As measured, GaAs (semi-insulating) is found to have an electron mobility of 9200 cm²/(V s). GaAs (film, 1e+15 carriers per cm³, n-type, SnTe-doped MBE layer, 77 K) was studied experimentally, and its electron mobility equals 38000 cm²/(V s). C (Fd-3m, diamond, type I, 300 K) was studied experimentally, and its electron mobility equals 2000 cm²/(V s). Sn0.95Pb0.05Se0.97Br0.03 (polycrystal, 2.7e+18 carriers per cm³, n-type, nominal composition, grain-boundary limited, Hall) was studied experimentally, and its electron mobility equals 0.14 cm²/(V s). As measured, Si (intrinsic, unstrained bulk) is found to have an electron mobility of 1450 cm²/(V s). GaAs (F-43m, 1e+19 carriers per cm³, zincblende, 300 K) was studied experimentally, and its electron mobility equals 2200 cm²/(V s). As measured, CsBr (additively coloured, approximate value, Hall, 10 to 20 K) is found to have an electron mobility of 8000 cm²/(V s). Mg2Sn0.765Ge0.22Sb0.015 (polycrystal, 1.8e+20 carriers per cm³, n-type, Sb-doped, hot-pressed, Hall) was studied experimentally, and its electron mobility equals 73 cm²/(V s). As measured, PbSe (rock salt, 300 K) is found to have an electron mobility of 1400 cm²/(V s). InSb (F-43m, zincblende, approximate, doping below 1e15 cm-3, 77 K) was studied experimentally, and its electron mobility equals 400000 cm²/(V s). As measured, AgCl (approximate value, 298 K) is found to have an electron mobility of 50 cm²/(V s). GaP (film, n-type, LPE layer grown with excess Ga2O3 (O-doped), Hall, 1000 K) was studied experimentally, and its electron mobility equals 10 cm²/(V s). InP (F-43m, zincblende) was studied experimentally, and its electron mobility equals 6500 cm²/(V s). As measured, In2O3 (film, H and Ce co-doped, reactive plasma deposited) is found to have an electron mobility of 145 cm²/(V s). Ga2O3 (3.9e+16 carriers per cm³, β, undoped n-type, edge-defined film-fed grown) was studied experimentally, and its electron mobility equals 107 cm²/(V s). InN (film, 1e+19 carriers per cm³, n-type, ALE grown at 480 C on AlN buffer, Hall) was studied experimentally, and its electron mobility equals 10 cm²/(V s). As measured, La3S4 (298 K) is found to have an electron mobility of 3.5 cm²/(V s). As measured, Hg0.8Cd0.2Te (77 K) is found to have an electron mobility of 150000 cm²/(V s). As measured, CdO (film, undoped, sputtered in argon/oxygen 95:5, 1850 A thick, Hall, 298 K) is found to have an electron mobility of 5 cm²/(V s). AlAs (F-43m, zincblende, low doping, about 1e15 cm-3, 298 K) was studied experimentally, and its electron mobility equals 200 cm²/(V s). As measured, Ga0.901Ge0.099N0.910 (film, 5.5e+19 carriers per cm³, wurtzite, n-type, polycrystalline, sputtered at 150 W, Hall) is found to have an electron mobility of 4 cm²/(V s). As measured, Mg2Sn (Fm-3m, antifluorite, 300 K) is found to have an electron mobility of 320 cm²/(V s). As measured, GaAs (n-type, ND 4.72e15, NA 1.61e15 cm-3, Hall, 77 K) is found to have an electron mobility of 33800 cm²/(V s). GaAs (film, 1e+15 carriers per cm³, n-type epitaxial, sample 177G, 300 K) was studied experimentally, and its electron mobility equals 6850 cm²/(V s).